CsZnErTe3's forbidden gap is around 2.12 eV.

The forbidden gap of Zn(OH)F is about 3.6 eV.